Values from experiment

When Zr2(MoO4)(PO4)2 (orthorhombic, Sc2W3O12 type, along c, 122 to 400 K) is measured, the linear thermal expansion coefficient is -8.3 10⁻⁶/K.
When Ti (polycrystal, hcp, 100 K) is measured, the linear thermal expansion coefficient is 5.2 10⁻⁶/K.
When ZrC (2273 K) is measured, the linear thermal expansion coefficient is 7.6 10⁻⁶/K.
Researchers measured Pb (500 K) and found that its linear thermal expansion coefficient is 32 10⁻⁶/K.
Researchers measured Pb (commercial purity, chemical lead, 298 K) and found that its linear thermal expansion coefficient is 29 10⁻⁶/K.
Researchers measured HBr (II, cubic, 115 K) and found that its linear thermal expansion coefficient is 225 10⁻⁶/K.
When Cr (300 K) is measured, the linear thermal expansion coefficient is 4.4 10⁻⁶/K.
When Al2O3 (reinforcement material) is measured, the linear thermal expansion coefficient is 8.3 10⁻⁶/K.
Researchers measured Al2O3 (polycrystal, FP continuous fiber) and found that its linear thermal expansion coefficient is 8.1 10⁻⁶/K.
When Ca5(PO4)3OH (hexagonal apatite, linear regression of lattice parameter, relative to 0 C, along a, 293 to 1277 K) is measured, the linear thermal expansion coefficient is 13 10⁻⁶/K.
Researchers measured SiC (made by CVD, 273 to 1273 K) and found that its linear thermal expansion coefficient is 4.8 10⁻⁶/K.
Researchers measured Ge2Sb2Te5 (300 to 900 K) and found that its linear thermal expansion coefficient is 24 10⁻⁶/K.
Researchers measured Er (hcp) and found that its linear thermal expansion coefficient is 12 10⁻⁶/K.
Researchers measured Sn (β, in the basal plane, 300 K) and found that its linear thermal expansion coefficient is 16 10⁻⁶/K.
When LaMnO3 is measured, the linear thermal expansion coefficient is 12 10⁻⁶/K.
Researchers measured Ag (293 K) and found that its linear thermal expansion coefficient is 18 10⁻⁶/K.
Researchers measured NaBr (288 to 333 K) and found that its linear thermal expansion coefficient is 46 10⁻⁶/K.
When HgTe (F-43m, zincblende, approximate mean of scattered results, 77 to 300 K) is measured, the linear thermal expansion coefficient is 4 10⁻⁶/K.
Researchers measured CdTe (F-43m, zincblende) and found that its linear thermal expansion coefficient is 5.4 10⁻⁶/K.
Researchers measured MgAl2O4 (313 K) and found that its linear thermal expansion coefficient is 5.9 10⁻⁶/K.
When Ti5Si3 (approximate) is measured, the linear thermal expansion coefficient is 11 10⁻⁶/K.
Researchers measured Na8(Al6Si6O24)SO4 (nosean, cubic, 873 to 1173 K) and found that its linear thermal expansion coefficient is 4 10⁻⁶/K.
When Ce0.8Zr0.2O2 (Fm-3m, fluorite, 293 to 1473 K) is measured, the linear thermal expansion coefficient is 14 10⁻⁶/K.
When InN (in the basal plane) is measured, the linear thermal expansion coefficient is 3.6 10⁻⁶/K.